Experimental results

By experiment, one obtains for CaMg0.5AlSi1.5O6 (C2/c, clinopyroxene, along a*, 298 to 973 K) a linear thermal expansion coefficient of 6.9 10⁻⁶/K.

Measurements on Te (mean linear, 273 to 373 K) yield a linear thermal expansion coefficient of 17 10⁻⁶/K.

By experiment, one obtains for Mg (mean coefficient, 273 to 373 K) a linear thermal expansion coefficient of 26 10⁻⁶/K.

Measurements on Sm(Co0.80Cu0.20)5 (polycrystal, oriented sintered magnet, in the basal plane) yield a linear thermal expansion coefficient of 12.48 10⁻⁶/K.

By experiment, one obtains for KH2PO4 (in the basal plane, 123 to 298 K) a linear thermal expansion coefficient of 22 10⁻⁶/K.

By experiment, one obtains for Mg (mean, from total elongation 0-100 °C, 273 to 373 K) a linear thermal expansion coefficient of 26 10⁻⁶/K.

Measurements on Ca(PO3)2 (polyphosphate) yield a linear thermal expansion coefficient of 10 10⁻⁶/K.

By experiment, one obtains for ThO2 (ceramic, 293 to 1273 K) a linear thermal expansion coefficient of 9 10⁻⁶/K.

Measurements on AlPO4 (AlPO4-17, average linear, anisotropic material, 18 to 300 K) yield a linear thermal expansion coefficient of -11.7 10⁻⁶/K.

Measurements on AlSb (polycrystal, provisional evaluated values, 293 K) yield a linear thermal expansion coefficient of 4.4 10⁻⁶/K.

Measurements on ThSiO4 (α, tetragonal, along c, 573 K) yield a linear thermal expansion coefficient of 13.3 10⁻⁶/K.

By experiment, one obtains for MgO (973 K) a linear thermal expansion coefficient of 12.8 10⁻⁶/K.